Experimental results

Te (photon energy where absorption coefficient is 100 cm-1, in the basal plane, 298 K) | experimental | optical gap 0.3 eV
Si0.63Ge0.37 (amorphous, film, hydrogenated (a-SiGe:H), Tauc plot) | experimental | optical gap 1.5 eV
MoO3 (film, CVD, as-deposited, indirect allowed extrapolation, spectroscopic ellipsometry) | experimental | optical gap 2.5 eV
As2Se3 (amorphous, approximate onset of interband absorption) | experimental | optical gap 1.8 eV